Measured properties

| composition | static permittivity, measured |
|---|---|
| AlN (along c, 298 K) | 10 |
| Ta2O5 (film, approximate, deposited on polysilicon) | 20 |
| Bi0.5Pb0.5Fe0.5Ti0.5O3 (ceramic, tetragonal perovskite, at 10 kHz, 298 K) | 122 |
| Ba4Sm1.8667Nd7.4667Ti18O54 (ceramic, microwave frequency) | 85 |
| MgAl2O4 (Fd-3m, ceramic, spinel) | 9.3 |
| CuO (298 K) | 18 |
| LiTaO3 (at 11.4 GHz, in the basal plane, 300 K) | 41 |
| GaAs (F-43m, zinc blende, 300 K) | 13 |
| Sr(Bi0.6Nd0.4)8Ti7O27 (ceramic, microwave frequency) | 108 |
| Ba5TbTi3V7O30 (at 1 kHz, tan delta 0.133, 298 K) | 671 |
| LaAlO3 (at microwave frequency) | 23 |
| (Sr0.5Ca0.5)(Ga0.5Nb0.5)O3 (cubic) | 32 |
| CaFe0.5Ta0.5O3 (ceramic, microwave frequency) | 32 |
| PbZn0.2933Nb0.5867Ti0.12O3 (tetragonal perovskite, single-domain, constant stress, along a, 298 K) | 10000 |
| SiO2 (amorphous, silica glass, 293 K) | 3.8 |
| Pb0.25Ca0.75(Ca0.33Nb0.67)O3 (ceramic, perovskite, microwave frequency, >94% dense) | 42 |
| Ba8Ta6Ni0.75Zn0.25O24 (ceramic, microwave frequency) | 28 |
| PbCO3 (cerussite) | 23 |
| Ba4Sm9.333Ti18O54 (ceramic, at microwave frequency) | 81 |
| Si3N4 (amorphous) | 6.2 |
| BaTiO3 (ceramic, oxalate-process powder, sintered at 1300 C, 293 K) | 3150 |
| ZnS (P63mc, wurtzite) | 9.6 |
| GaAs (F-43m, zincblende) | 13 |
| PbZr0.52Ti0.48O3 (film, at 1 kHz, approximate) | 1400 |
| ZnO (hexagonal 6mm, constant stress (free), along c) | 13 |
| BeO (ceramic, 773 K) | 6.9 |
| Ba10Ti0.45Sn0.75Ta7.04O30 (polycrystal, 10H, 298 K) | 18 |
| GaP (F-43m, zincblende, low frequency) | 11 |
| NaCl | 5.9 |
| BaTiO3 (ceramic, poled, clamped (constant strain), along c, 298 K) | 1260 |
| LiNbO3 (R3c, unclamped, congruent composition, along c, 298 K) | 28 |
| LiNbO3 (at 100 kHz, in the basal plane) | 85 |